| composition | Knoop hardness [kgf/mm²], experimental |
|---|---|
| YAlO3 (Pnma, distorted perovskite) | 1325 |
| BN (F-43m, zincblende, 100 g load, approximate) | 4500 |
| SiC (abrasive grain) | 2480 |
| GaSb (25 g load, orientation-dependent) | 450 |
| MgO (Irtran-5 window material) | 640 |
| Y3Al5O12 (Ia-3d, garnet, doped with 1 at.% Nd) | 1215 |
| Mo | 150 |
| Mo (100 g load, 99.99% pure) | 220 |
| MgF2 | 580 |
| C (Fd-3m, diamond) | 7700 |
| UO2 (100 g load, annealed, orientation average) | 662 |
| Mo2B5 (120 g load) | 2950 |
| MnSe (Fm-3m, (100) face, α, NaCl type, along [010]) | 65 |
| WC (P-6m2, (10-10) face, WC-type (Bh), prism plane, minimum over indenter direction, along [0001], 298 K) | 1000 |
| B4C (1000 g load) | 2230 |
| Al2SiO4F2 (topaz, 100 g load, average) | 1350 |